Bi4Ti3O12 possesses a gap of 3.1 eV.

It takes about 1.32 eV to lift an electron across the gap of BiSeI.